| composition | standard entropy [cal/(mol K)], experimental |
|---|---|
| MnS2O6(H2O)2 (298 K) | 66.7 |
| Cr (298 K) | 5.65 |
| ZrC (298.15 K) | 7.9 |
| CdCl2(NH3)4 (298 K) | 79 |
| TiO2 (anatase, 298 K) | 11.93 |
| VB2 (298 K) | 7.2 |
| Ca(NO3)2(H2O)4 (298 K) | 89.7 |
| CaSiO3 (pseudowollastonite, 298 K) | 20.88 |
| Mn3C (α, 298 K) | 23.7 |
| TlNO3 (298 K) | 38.2 |
| Hg2Cl2 (298 K) | 46 |
| Be(OH)2 (alpha, 298 K) | 12.4 |